formula & method & elastic constant C11 [GPa] \\
\hline
AgCl (293 K) & experiment & 60 \\